| composition | optical gap [eV], measured |
|---|---|
| InSb (1e+19 carriers per cm³, degenerate n-type, apparent edge raised by Burstein-Moss shift, optical absorption) | 0.6 |
| LiNbO3 (film, laser-deposited in 0.06 mbar oxygen, annealed at 600 C in oxygen, optical absorption, 298 K) | 3.75 |